Values from experiment

[measured] MgZn2: melting point = 590 °C
[measured] Nb4Ga5 (incongruent): melting point = 1300 °C
[measured] Y3Al5O12 (Ce-doped scintillator): melting point = 1970 °C
[measured] NiZn (Pm-3m, B2, incongruent, peritectic): melting point = 1040 °C
[measured] Na (Im-3m, bcc, vacuum-fractionated): melting point = 97.8 °C
[measured] Na5Ho9F32: melting point = 1010 °C
[measured] Na2Cr2O7(H2O)2 (incongruent): melting point = 84.6 °C
[measured] SbF5: melting point = 6 °C
[measured] MnO (manganosite): melting point = 1780 °C
[measured] Ce3Al (β, congruent): melting point = 655 °C
[measured] N2H4(H2O) (solid): melting point = -51.7 °C
[measured] Co (cubic): melting point = 1494 °C
[measured] Li2TiO3: melting point = 1533 °C
[measured] CaZrSiO5: melting point = 1587 °C
[measured] Sm3InS6 (congruent): melting point = 1200 °C
[measured] SbI3: melting point = 170.8 °C